Laboratory data

## Bi
Experimental results
heat of fusion: 11.38 kJ/mol

## Cd
Experimental results
heat of fusion: 6.192 kJ/mol

## Ar (solid)
Experimental results
heat of fusion: 1.183 kJ/mol

## Pb
Experimental results
heat of fusion: 4.97 kJ/mol

## Ge (diamond)
Experimental results
heat of fusion: 34.7 kJ/mol

## CaAl2
Experimental results
heat of fusion: 63.178 kJ/mol

## H3PO4
Experimental results
heat of fusion: 13.4 kJ/mol

## Na2MoO4
Experimental results
heat of fusion: 24.4 kJ/mol

## Sn
Experimental results
heat of fusion: 6.8 kJ/mol

## GeS (orthorhombic)
Experimental results
heat of fusion: 20.9 kJ/mol

## H2O (ice)
Experimental results
heat of fusion: 6.034 kJ/mol

## P (white)
Experimental results
heat of fusion: 0.625 kJ/mol

## Cu (Fm-3m, fcc)
Experimental results
heat of fusion: 13.263 kJ/mol

## Cs
Experimental results
heat of fusion: 2.13 kJ/mol

## Sb
Experimental results
heat of fusion: 19.79 kJ/mol

## CaB2O4 (orthorhombic)
Experimental results
heat of fusion: 73.91 kJ/mol